Reported measurements

## Cs2PoCl6 (cubic)
Measured results
density: 3.82 g/cm³

## CaSO4(H2O)2 (C2/c, gypsum, measured specific gravity)
Measured results
density: 2.317 g/cm³

## FeS2 (marcasite, specific gravity)
Measured results
density: 4.89 g/cm³

## Cs2ZnGe3S8 (monoclinic, calculated from X-ray cell)
Measured results
density: 3.468 g/cm³

## Ca6Si6O17(OH)2 (xonotlite, natural mineral)
Measured results
density: 2.71 g/cm³

## Hg3Se2HfCl6 (monoclinic, calculated from X-ray cell)
Measured results
density: 5.88 g/cm³

## Pb0.7La0.3Ti0.925O3 (ceramic, cubic perovskite, theoretical density from X-ray cell)
Measured results
density: 7.551 g/cm³

## Na2Si2O5 (α, high-temperature orthorhombic)
Measured results
density: 2.48 g/cm³

## PbCu(VO4)(OH) (mottramite)
Measured results
density: 5.9 g/cm³

## Al2O3 (polycrystal, α, slurry-spun continuous fiber)
Measured results
density: 3.95 g/cm³

## Si (Si24)
Measured results
density: 2.163 g/cm³

## InAs2Te4 (hexagonal)
Measured results
density: 6.38 g/cm³

## Ag (specific gravity, 1807 data)
Measured results
density: 10.5 g/cm³

## Mg3P2 (Mn2O3 type)
Measured results
density: 2.058 g/cm³

## CeBr3 (hexagonal, 298 K)
Measured results
density: 5.18 g/cm³

## CaCu(VO4)(OH) (calciovolborthite)
Measured results
density: 3.75 g/cm³

## Mg2Al3(AlSi5O18) (lo-cordierite, orthorhombic, 298 K)
Measured results
density: 2.505 g/cm³

## Mn3Al2(SiO4)3 (Ia-3d, garnet (spessartine))
Measured results
density: 4.16 g/cm³

## Mg2SiO4 (forsterite, 298 K)
Measured results
density: 3.214 g/cm³

## ZnSO4 (zinkosite, 298 K)
Measured results
density: 3.883 g/cm³

## HfB2 (hexagonal, theoretical density)
Measured results
density: 11.2 g/cm³

## Al(OH)3 (hexagonal AH3)
Measured results
density: 2.42 g/cm³

## Mg3Si2O5(OH)4 (Cm, chrysotile, approximate)
Measured results
density: 2.55 g/cm³

## HgS (β (black))
Measured results
density: 7.7 g/cm³

## Au (given as specific gravity)
Measured results
density: 19.29 g/cm³

## Na3(PO3)3
Measured results
density: 2.49 g/cm³

## CsI (Tl- or Na-doped scintillator)
Measured results
density: 4.51 g/cm³

## Ti (coarsely rounded value)
Measured results
density: 4.5 g/cm³

## Np (298 K)
Measured results
density: 20.48 g/cm³

## NaV2O5 (Pmn21, α', X-ray density from lattice constants)
Measured results
density: 3.47 g/cm³

## (NPF2)3 (Pnma, orthorhombic)
Measured results
density: 2.26 g/cm³

## CoSi2 (Fm-3m, cubic)
Measured results
density: 5 g/cm³